Task: give the experimental result for Na2Mn(NH2)4 (P21/c, X-ray density).
Answer: density 1.9 g/cm³